| Material | Band gap (eV) |
|---|---|
| K₃Li₂Nb₅O₁₅ | 3.2 |
| Nb₆C₅ | 0 |